Reported measurements

Task: give the experimental result for CuB(OH)4Cl (P4/n, bandylite).
Answer: unit cell a = 6.14 Å, c = 5.55 Å